[experimental] B4C (ceramic, hot pressed, grain size about 2 um, approximate): Vickers hardness = 48 GPa
[experimental] Cr2O3 (film, plasma-sprayed coating, 2.7% porosity, 300 g load): Vickers hardness = 14 GPa
[experimental] WC (hexagonal, microhardness, approximate, 1300 K): Vickers hardness = 12 GPa
[experimental] TiC (Fm-3m, (001) face, rocksalt, along [110], 298 K): Vickers hardness = 34 GPa
[experimental] Dy0.66Si9Al3O1N15 (ceramic, α-SiAlON, nominal composition, some AlN' grains, hot pressed 1600 C 60 min, 298 K): Vickers hardness = 20 GPa
[experimental] TiB2 (ceramic, 97.5% dense, hot pressed): Vickers hardness = 26 GPa
[experimental] SiO2 (amorphous): Vickers hardness = 6 GPa
[experimental] SiC (ceramic, α and β mixture, post-HIP, Al aid, 1 kg load, 15 s, 1273 K): Vickers hardness = 10 GPa
[experimental] Al6Si2O13 (ceramic, mullite, as received, load 0.98 N): Vickers hardness = 13 GPa
[experimental] TiN (ceramic, nanocrystalline, grain size 30-60 nm, ~100% dense, load 0.5 N, highest value obtained): Vickers hardness = 32 GPa
[experimental] ZrO2 (ceramic, orthopedic-grade ceramic): Vickers hardness = 12 GPa
[experimental] Gd2Zr2O7 (ceramic, undoped): Vickers hardness = 6 GPa
[experimental] Al (Fm-3m, A1 (fcc)): Vickers hardness = 0.17 GPa
[experimental] Ge3N4 (Fd-3m, γ, spinel): Vickers hardness = 28 GPa
[experimental] Al6Si2O13 (ceramic, mullite, 293 K): Vickers hardness = 15 GPa
[experimental] InN: Vickers hardness = 11 GPa
[experimental] Al2O3 (ceramic, 10 kg load, fine-grained cutting tool, 298 K): Vickers hardness = 17 GPa
[experimental] MoC (γ, hexagonal): Vickers hardness = 18 GPa
[experimental] Pb (Fm-3m, fcc): Vickers hardness = 0.039 GPa
[experimental] Al6Si2O13 (mullite): Vickers hardness = 11 GPa
[experimental] Al2O3 (ceramic, 99.5% Al2O3, density 3.8 g/cm3): Vickers hardness = 15 GPa
[experimental] TiB2: Vickers hardness = 34 GPa
[experimental] LiF (Fm-3m, NaCl structure, 298 K): Vickers hardness = 1 GPa
[experimental] ZrC (ceramic, 98% dense, HV1.0): Vickers hardness = 18 GPa
[experimental] MgO: Vickers hardness = 5.9 GPa
[experimental] Co75Si15B10 (amorphous): Vickers hardness = 8.9 GPa
[experimental] TiN (film, 5.0 um ion-beam-assisted film on high-speed steel, 20 g load): Vickers hardness = 34 GPa
[experimental] VC0.87 (polycrystal, quenched, disordered, hot pressed): Vickers hardness = 26 GPa
[experimental] WC (polycrystal, nanocrystalline, binder-free): Vickers hardness = 23 GPa
[experimental] AlN (P63mc, ceramic, wurtzite, hot-pressed, 2% porosity): Vickers hardness = 12 GPa
[experimental] TiC0.59 (R-3m, ceramic, ordered trigonal Ti2C, microhardness, annealed 140 h at 970 K, ordered domains 50-100 nm): Vickers hardness = 17 GPa
[experimental] Al2O3 (100 gm load, approximate average over grain sizes, 298 K): Vickers hardness = 23 GPa